Reported measurements

## AuSn (P63/mmc, film, δ, thick film)
Experimental results
Young's modulus: 101 GPa

## BeO
Experimental results
Young's modulus: 373 GPa

## Al2O3 (α, long fibre, about 10 um diameter)
Experimental results
Young's modulus: 385 GPa

## Ti (commercially pure, 298 K)
Experimental results
Young's modulus: 106.9 GPa